Reported measurements

composition	heat capacity (experimental) [J/(mol K)]
KCl (296 K)	52
KI (298 K)	53
C (diamond, type IIa)	6.3
CaSO4 (anhydrous, 298 K)	100
Pb (at STP)	27
Al (fcc, 99.996% purity, 293 K)	25
CaSO4(H2O)0.5 (hemihydrate, 298 K)	118
PbBr2 (298 K)	80
Pr (298 K)	28
ZnSiO3 (298 K)	85
W (tabulated as constant-volume specific heat, 300 K)	25
Mn (298 K)	26
SiC (ceramic, sintered, 298 K)	27
Bi (298.15 K)	26
Mg (P63/mmc, hcp, 298.15 K)	25
Ca2Al2Si3O10(OH)2 (prehnite, 298.15 K)	331
Ru (mean value, about room temperature to 100 C)	26
MgSiO3 (Pbca, enstatite, 298 K)	82
SnCl2 (solidified from melt, 293 to 372 K)	81
MoO3 (327 K)	81
Ag2Te (298.15 K)	85
Cr2O3 (R-3c, corundum, 298 K)	119
BiI3 (R-3, trigonal, D0_5 type, 298.15 K)	106
Cu2O (mean over 0 to 100 C, 273 to 373 K)	67
Ti (298 K)	25
Al	24
Sr (α, 300 K)	26
BeO (300 K)	26
Cr2O3	114
W (bcc, 298 K)	25
MgAl2O4 (spinel, 300 K)	125
Gd (293 K)	38